Al (Fm-3m, fcc, 293 K) | experimental | resistivity 2.86 μΩ cm
Fe64Ni36 | experimental | resistivity 75 μΩ cm
Re (293 K) | experimental | resistivity 19.3 μΩ cm
Eu (ideal, residual resistivity subtracted, 150 K) | experimental | resistivity 75 μΩ cm
Ni (residual resistivity subtracted, 200 K) | experimental | resistivity 3.7 μΩ cm
Ho (along a, 298 K) | experimental | resistivity 101.5 μΩ cm
Al (annealed, 293 K) | experimental | resistivity 2.83 μΩ cm
Mo0.886Re0.114 (1173 K) | experimental | resistivity 45 μΩ cm
Al65Cu20Ru15 (icosahedral quasicrystal, electrical conductivity, 300 K) | experimental | resistivity 6490 μΩ cm
La1.94Ba0.06CuO4 (in the basal plane, 250 K) | experimental | resistivity 7900 μΩ cm
Bi (473 K) | experimental | resistivity 214.5 μΩ cm
Al (soft (annealed), 293 K) | experimental | resistivity 2.78 μΩ cm